- SiC (6H, shallow acceptor, for Al): defect level above the valence band (measured) 239 meV
- GaN (P63mc, film, wurtzite, acceptor, optical ionization energy, for Mg): defect level above the valence band (measured) 221 meV
- GaN (acceptor, optical, approximate, for Be): defect level above the valence band (measured) 250 meV
- GaSb (double acceptor, deeper level, for Ga antisite): defect level above the valence band (measured) 80 meV
- GaAs (acceptor on As site, ground state, for Ge): defect level above the valence band (measured) 41 meV
- SiC (4H, shallow acceptor, for Al): defect level above the valence band (measured) 190 meV
- GaAs (acceptor, for Ge, 5 K): defect level above the valence band (measured) 40 meV
- GaAs (double acceptor, 0/- level, Ga on As site, for Ga antisite): defect level above the valence band (measured) 78 meV
- ZnSe (film, acceptor, corrected to unstrained, extrapolated to 0 K, for Li): defect level above the valence band (measured) 114 meV
- GaP (acceptor on Ga site, low concentration, for Be): defect level above the valence band (measured) 57 meV
- Ge (acceptor, one of three levels, interpretation unclear, for Pt): defect level above the valence band (measured) 40 meV
- GaAs (acceptor, for Sn, 5 K): defect level above the valence band (measured) 170 meV